Measured properties

Measurements on Mg0.84Fe0.16O (Fm-3m, NaCl type, for (Mg,Fe)-O) yield a bond length of 2.11 Å. By experiment, one obtains for BaS (for Ba-S) a bond length of 3.184 Å. Measurements on Ag2O (Pn-3m, cuprite type, for Ag-O) yield a bond length of 2.044 Å. By experiment, one obtains for (Mn0.983Fe0.017)2O3 (Ia-3, cubic bixbyite, mixed Mn/Fe 24(d) site, shortest of three distances, for Mn-O, 298 K) a bond length of 1.898 Å. Measurements on Tl2Ba2CuO6 (I4/mmm, tetragonal Tl-2201, annealed in Ar, quenched from 813 K, Tc 65 K, for Tl-O) yield a bond length of 1.993 Å. By experiment, one obtains for Fe (foil, first shell, for Fe-Fe) a bond length of 2.47 Å. By experiment, one obtains for Hg (rhombohedral, shorter of two distances, stated as at the melting point, for Hg-Hg) a bond length of 3.01 Å. Measurements on Pb5Sb8S17 (plagionite, shortest bond, third Sb site, for Sb-S) yield a bond length of 2.45 Å. By experiment, one obtains for CuSO4(H2O)5 (water-sulfate bond with O...O 2.83 A, for O-H) a bond length of 0.94 Å. By experiment, one obtains for Ru(NH3)6I2 (mean metal-ammonia distance, for Ru-N) a bond length of 2.144 Å. By experiment, one obtains for Pb4FeSb6S14 (P21/c, jamesonite, distorted octahedron, for Fe-S) a bond length of 2.53 Å. By experiment, one obtains for Mg2SiO4 (Pnma, forsterite, Mg(2)-O(1) bond, for Mg-O, 803 K) a bond length of 2.2 Å. By experiment, one obtains for Mg3(Ce(NO3)6)2(H2O)24 (to O(1) of one bidentate nitrate, for Ce-O) a bond length of 2.68 Å. Measurements on Fe3C (Pnma, cementite, mean distance, FeII site, for Fe-C) yield a bond length of 1.97 Å. Measurements on P3N3Br6 (Pnma, cyclic trimer, orthorhombic, average, molecular crystal, for P-Br) yield a bond length of 2.18 Å. Measurements on CuI (four-coordinate structure, for Cu-I) yield a bond length of 2.62 Å. By experiment, one obtains for MgAl3BSiO9 (Pnma, grandidierite, mean over Al1 site AlO6 octahedron, for Al-O, 298 K) a bond length of 1.8981 Å. By experiment, one obtains for KI (face-centered cubic alkali halide, for K-I) a bond length of 3.53 Å. By experiment, one obtains for Co2SiO4 (Fd-3m, spinel, octahedral site, for Co-O) a bond length of 2.104 Å. Measurements on PbGd3Nb6Cl15O6 (for Gd-O) yield a bond length of 2.269 Å. Measurements on CaAl4Si2O10(OH)2 (margarite, mean over the six bonds of site M3, for Al-O) yield a bond length of 1.915 Å. Measurements on Fe2TiO5 (Cmcm, pseudobrookite, M1 site, shortest distance, for Ti-O) yield a bond length of 1.899 Å. By experiment, one obtains for Zn2P2O7 (C2/c, α, mean over second five-coordinated metal site, for Zn-O, 298 K) a bond length of 2.04 Å. Measurements on Ba3Pb5 (Cmcm, Pu3Pd5 type, for Pb-Pb) yield a bond length of 3.31 Å.